Measured properties

- Mn (I-43m, α, 300 K): Seebeck coefficient (experimental) -10 μV/K
- W (1500 K): Seebeck coefficient (experimental) 20.7 μV/K